Values from experiment

## Sn (β, 293 K)
Measured results
bulk modulus: 58.2 GPa

## SrF2 (Fm-3m, fluorite, isothermal, 298 K)
Measured results
bulk modulus: 70.09 GPa

## Co
Measured results
bulk modulus: 181.5 GPa

## Ge
Measured results
bulk modulus: 75.8 GPa